Values from experiment

BaCeO3 (perovskite) by measurement -> unit cell a = 4.4 Å